Reported measurements

According to lab measurements, BaSO3 (monoclinic) has a unit cell of a = 6.647 Å, b = 5.483 Å, c = 4.645 Å.
According to lab measurements, Bi2Sr1.5Ca1.5Cu2O8.19 (orthorhombic) has a unit cell of a = 5.402 Å, b = 5.408 Å, c = 30.699 Å.
In the laboratory, Ti (Im-3m, β, bcc, high-temperature phase) shows a unit cell of a = 3.313 Å.
In the laboratory, Na4(AlSiO4)3Cl (sodalite (S6_2)) shows a unit cell of a = 8.87 Å.
In the laboratory, Ag7As0.86Sb0.14S6 (billingsleyite, orthorhombic cell, natural mineral) shows a unit cell of c = 10.48 Å.
In the laboratory, BaCa2MgSi2O8 (P-3, powder) shows a unit cell of a = 5.427 Å, c = 6.795 Å.
In the laboratory, SiC (F-43m, 3C zincblende, 300 K) shows a unit cell of a = 4.4 Å.
According to lab measurements, LaNiO3 (R-3c, rhombohedral perovskite) has a unit cell of a = 5.452 Å, c = 13.157 Å.
In the laboratory, CaB6 (cP7) shows a unit cell of a = 4.15 Å.
According to lab measurements, BaFe1.39Cr0.61As2 (I4/mmm, powder, ThCr2Si2 type, at about 0.1 GPa, 298 K) has a unit cell of a = 3.97 Å, c = 13.24 Å.
In the laboratory, Fe3C (cementite) shows a unit cell of a = 5.09 Å, b = 6.748 Å, c = 4.523 Å.
According to lab measurements, LiSrH3 (perovskite) has a unit cell of a = 3.833 Å.
In the laboratory, Ba3.9Sm9.4Ti18O54 (tungsten bronze type, superstructure, superstructure cell, c doubled) shows a unit cell of a = 12.131 Å, b = 22.271 Å, c = 7.639 Å.
In the laboratory, FeSb2O4 (PbPb2O4 type) shows a unit cell of a = 8.609 Å, c = 5.917 Å.
According to lab measurements, Cu1.77S (digenite, pseudocubic, S-rich side, 298 K) has a unit cell of a = 5.554 Å.
According to lab measurements, Cu5.9Ag1.3Pb1.6Bi11.2S22 (paderaite) has a unit cell of a = 28.44 Å, b = 3.9 Å, c = 17.55 Å.
According to lab measurements, LaFe0.75Mo0.25O3 (orthorhombic) has a unit cell of a = 5.594 Å, b = 5.636 Å, c = 7.94 Å.
In the laboratory, Pu2C3 (I-43d, Pu2C3 type) shows a unit cell of a = 8.121 Å.
According to lab measurements, Ge5As2Te8 (trigonal) has a unit cell of c = 27.54 Å.
In the laboratory, Cu2(OH)3Br (II) shows a unit cell of b = 6.14 Å.
In the laboratory, RbPaO3 (cubic perovskite) shows a unit cell of a = 4.368 Å.
In the laboratory, BiK3 (P63/mmc, Na3As type) shows a unit cell of a = 6.18 Å, c = 10.93 Å.
According to lab measurements, NaBF4 (ferruccite) has a unit cell of a = 6.82 Å, b = 6.25 Å, c = 6.77 Å.
According to lab measurements, CaCO3 (aragonite, Pmcn setting) has a unit cell of a = 4.94 Å, b = 7.94 Å, c = 5.72 Å.
According to lab measurements, ZrN (powder, face-centred cubic) has a unit cell of a = 4.57 Å.
According to lab measurements, W2N (fcc, 298 K) has a unit cell of a = 4.12 Å.
In the laboratory, CoFe2O4 (Fd-3m, spinel) shows a unit cell of a = 8.392 Å.
According to lab measurements, Na15MgTi4(Si2O7)2(PO4)4O3F3 (sobolevite) has a unit cell of a = 7.078 Å, b = 5.411 Å, c = 40.618 Å.
In the laboratory, La (γ, cI2, phase stable above 868 C) shows a unit cell of a = 4.265 Å.
In the laboratory, W2N (cubic B1) shows a unit cell of a = 4.126 Å.
In the laboratory, Ba(OH)2(H2O)8 (monoclinic) shows a unit cell of a = 11.845 Å, b = 9.277 Å, c = 9.292 Å.
In the laboratory, In2Te3 (F-43m, B3) shows a unit cell of a = 18.48 Å.